By experiment, one obtains for Cu0.36Zn0.64 (γ, chemical interdiffusion coefficient, for Zn, 648 to 923 K) a diffusion prefactor D0 of 0.0099 cm²/s.